{"formula": "MnSiO3 (rhodonite)", "source": "experimental", "birefringence": 0.01}
{"formula": "Be3Al2Si6O18 (P6/mcc, beryl, emerald variety)", "source": "experimental", "birefringence": 0.006}
{"formula": "Mg2SiO4 (at 589 nm, forsterite)", "source": "experimental", "birefringence": 0.035}
{"formula": "NaFe3Al6(Si6O18)(BO3)3(OH)4 (at 589 nm, schorl tourmaline)", "source": "experimental", "birefringence": 0.02}
{"formula": "Mg(OH)2 (at 589 nm, brucite, maximum birefringence)", "source": "experimental", "birefringence": 0.021}
{"formula": "SiO2 (quartz, amethyst variety)", "source": "experimental", "birefringence": 0.009}
{"formula": "Na2AlSi3O8(OH) (at 589 nm, ussingite)", "source": "experimental", "birefringence": 0.039}
{"formula": "Pb2As2S5 (at 589 nm, dufrenoysite)", "source": "experimental", "birefringence": 0.045}
{"formula": "SrTiO3 (fully 18O-substituted, approximate low-temperature maximum, under 1.40 kV/cm along [110])", "source": "experimental", "birefringence": 0.0024}
{"formula": "BaTeMo2O9 (at 499654 nm, β, monoclinic, n_y - n_x (dielectric axes), at 0.6 THz)", "source": "experimental", "birefringence": 1.9}
{"formula": "SiO2 (α-tridymite, average value for the natural mineral)", "source": "experimental", "birefringence": 0.0035}
{"formula": "LiB3O5 (Pna21, at 1064 nm)", "source": "experimental", "birefringence": 0.04}
{"formula": "AlO(OH) (at 589 nm, diaspore (α))", "source": "experimental", "birefringence": 0.048}
{"formula": "KNa3Mg4Si12O30 (P6/mcc, eifelite, natural crystal, partly Mg-substituted)", "source": "experimental", "birefringence": 0.001}
{"formula": "Al2SiO5 (andalusite, average value for the natural mineral)", "source": "experimental", "birefringence": 0.01}
{"formula": "CaB2Si2O8 (Pnma, at 589 nm, danburite)", "source": "experimental", "birefringence": 0.006}
{"formula": "YVO4 (I41/amd, at 633 nm, 298 K)", "source": "experimental", "birefringence": 0.22}
{"formula": "Pb5Cu4Cl10O4(H2O)6 (pseudoboleite, optically negative)", "source": "experimental", "birefringence": 0.032}
{"formula": "MgAlBO4 (at 589 nm, sinhalite)", "source": "experimental", "birefringence": 0.038}
{"formula": "KVO3", "source": "experimental", "birefringence": 0.14}
{"formula": "CdS (cadmium yellow pigment)", "source": "experimental", "birefringence": 0.023}
{"formula": "MnCO3 (at 589 nm, rhodochrosite)", "source": "experimental", "birefringence": 0.22}
{"formula": "TiO2 (P42/mnm, at 589 nm, rutile, 298 K)", "source": "experimental", "birefringence": 0.29}
{"formula": "Ca4B5Si3O15(OH)5 (P21/c, at 589 nm, bakerite, natural sample)", "source": "experimental", "birefringence": 0.03}
{"formula": "NH4B4O6F", "source": "experimental", "birefringence": 0.12}
{"formula": "NaNO3 (nitratite)", "source": "experimental", "birefringence": 0.25}
{"formula": "Rb3Ba3Li2Al4B6O20F (at 1064 nm)", "source": "experimental", "birefringence": 0.057}
{"formula": "CaCO3 (R-3c, calcite, optically negative)", "source": "experimental", "birefringence": 0.17}
{"formula": "Ag3AsS3 (proustite)", "source": "experimental", "birefringence": 0.22}
{"formula": "NaAlAsO4F (at 589 nm, durangite)", "source": "experimental", "birefringence": 0.05}
{"formula": "Be3Al2Si6O18 (P6/mcc, beryl, natural blue-green, up to 1.2% Fe, 0.08% Cr, 0.06% V)", "source": "experimental", "birefringence": 0.006}
{"formula": "CdI2 (at 650 nm, approximate, uniaxial negative)", "source": "experimental", "birefringence": 0.2}